{"formula": "SnS (bulk)", "source": "experimental", "band gap [eV]": 1.0}
{"formula": "Cu2S (film, chalcocite, unclear whether indirect, direct or mixed)", "source": "experimental", "band gap [eV]": 1.2}
{"formula": "Ga0.35In0.65As0.78P0.22 (film)", "source": "experimental", "band gap [eV]": 0.9}
{"formula": "CdTe (direct, 298 K)", "source": "experimental", "band gap [eV]": 1.4}
{"formula": "CdGeP2", "source": "experimental", "band gap [eV]": 1.8}
{"formula": "Cu2FeSnS4 (I-42m, film, stannite)", "source": "experimental", "band gap [eV]": 1.3}
{"formula": "CsSnIBr2", "source": "experimental", "band gap [eV]": 1.6}
{"formula": "CdSe (film, electrodeposited, photocurrent spectrum)", "source": "experimental", "band gap [eV]": 1.8}
{"formula": "PbI2 (300 K)", "source": "experimental", "band gap [eV]": 2.6}
{"formula": "Al2O3 (amorphous, film, 4 nm ALD film, O 1s energy loss)", "source": "experimental", "band gap [eV]": 7.0}
{"formula": "ZnS (F-43m, sphalerite, direct, 300 K)", "source": "experimental", "band gap [eV]": 3.8}
{"formula": "V2O5 (semiconducting phase)", "source": "experimental", "band gap [eV]": 2.0}
{"formula": "Cu3AsS4 (enargite)", "source": "experimental", "band gap [eV]": 1.3}
{"formula": "ZnSe (F-43m, zincblende, direct, 300 K)", "source": "experimental", "band gap [eV]": 2.7}
{"formula": "MoSe2 (indirect)", "source": "experimental", "band gap [eV]": 1.1}
{"formula": "InAs0.35Sb0.65 (direct, 298 K)", "source": "experimental", "band gap [eV]": 0.1}
{"formula": "Al0.52In0.48P (indirect, lattice matched to GaAs)", "source": "experimental", "band gap [eV]": 2.3}
{"formula": "Xe (solid)", "source": "experimental", "band gap [eV]": 9.3}
{"formula": "AlSb (F-43m, zincblende, 298 K)", "source": "experimental", "band gap [eV]": 1.5}
{"formula": "SiC (hexagonal, indirect, 300 K)", "source": "experimental", "band gap [eV]": 3.0}
{"formula": "CuInSe2 (film, direct, wavelength modulated absorption, 100 K)", "source": "experimental", "band gap [eV]": 1.0}
{"formula": "SnTe (Fm-3m, rock salt, at L point)", "source": "experimental", "band gap [eV]": 0.2}
{"formula": "GaAs (zincblende, direct, 0 K)", "source": "experimental", "band gap [eV]": 1.5}
{"formula": "TlGaS2 (direct)", "source": "experimental", "band gap [eV]": 2.5}
{"formula": "Al0.19Ga0.81As (film, band-edge photoluminescence peak energy, composition by AES, photoluminescence, 296 K)", "source": "experimental", "band gap [eV]": 1.7}
{"formula": "CdTe (F-43m, zincblende, direct)", "source": "experimental", "band gap [eV]": 1.5}
{"formula": "HgCl2", "source": "experimental", "band gap [eV]": 4.4}
{"formula": "Cs2AgBi0.925Tl0.075Br6 (indirect)", "source": "experimental", "band gap [eV]": 1.5}
{"formula": "ZnIn2S4", "source": "experimental", "band gap [eV]": 2.6}
{"formula": "Cu2ZnGeS4 (Pmn21, wurtz-stannite, indirect, average or recommended value, 300 K)", "source": "experimental", "band gap [eV]": 2.0}
{"formula": "AgCl (Fm-3m, NaCl type, indirect, 0 K)", "source": "experimental", "band gap [eV]": 3.2}
{"formula": "SnO2 (P42/mnm, rutile, direct, cryogenic temperature)", "source": "experimental", "band gap [eV]": 3.7}